[experimental] AlSi5N7O (β): unit cell = c = 2.94 Å
[experimental] Bi2Pb0.3Sr2Ca2Cu2.8Co0.2O10.0965 (ceramic, Bi-2223, orthorhombic, nominal composition, sample 42% Bi-2223 with Bi-2212, sintered at 820 C): unit cell = a = 5.41 Å, b = 5.32 Å, c = 36.67 Å
[experimental] K0.2Na0.8AlSi3O8 (powder, high-temperature triclinic alkali feldspar, synthetic): unit cell = a = 8.24 Å, b = 12.93 Å, c = 7.14 Å
[experimental] TiTe2 (octahedral coordination): unit cell = a = 3.77 Å, c = 6.49 Å
[experimental] CaSO4 (anhydrite): unit cell = a = 6.22 Å, b = 6.96 Å, c = 6.97 Å
[experimental] UPS (P4/nmm, ZrSiS type): unit cell = a = 3.81 Å, c = 7.98 Å
[experimental] MgSe (Fm-3m, rock-salt): unit cell = a = 5.46 Å
[experimental] YLiF4 (I41/a, tetragonal): unit cell = a = 5.18 Å, c = 10.74 Å
[experimental] Sn2P2S6 (monoclinic, second modification): unit cell = a = 6.52 Å
[experimental] Na2Al2Si3O10(H2O)2 (I-42d, tetranatrolite): unit cell = a = 13.1 Å, c = 6.63 Å
[experimental] HoCo2B2C (I4/mmm, LuNi2B2C type): unit cell = a = 3.5 Å, c = 10.59 Å
[experimental] Nb2O5 (orthorhombic): unit cell = a = 6.17 Å, b = 29.31 Å, c = 3.94 Å
[experimental] Na6Ca2Al6Si6O24(CO3)2(H2O)3 (cancrinite): unit cell = a = 12.7 Å, c = 5.1 Å
[experimental] Te: unit cell = a = 4.45 Å, c = 5.91 Å
[experimental] CuGaSnS4 (orthorhombic): unit cell = a = 13.95 Å, b = 8.89 Å, c = 6.48 Å
[experimental] NaFePO4F (orthorhombic): unit cell = a = 5.1 Å
[experimental] LuFe2O4 (R-3m, (1,1)-type): unit cell = a = 3.43 Å
[experimental] Sr(Ga0.5Os0.5)O3 (perovskite, (NH4)3FeF6 type): unit cell = a = 7.82 Å
[experimental] Na0.5Cd0.75PS3(H2O)1.88: unit cell = a = 6.58 Å, b = 10.01 Å, c = 12.88 Å
[experimental] LiVO3 (monoclinic cell): unit cell = b = 8.41 Å, c = 5.87 Å
[experimental] Bi2Sr2CaCu2O8 (film, Bi-2212): unit cell = c = 30.98 Å
[experimental] AgHgSI (high-temperature modification, orthorhombic): unit cell = b = 8.48 Å
[experimental] Mg(BH4)2 (P42nm, δ): unit cell = a = 5.44 Å, c = 6.15 Å
[experimental] CoPt (P4/mmm, L1_0): unit cell = a = 3.77 Å, c = 3.7 Å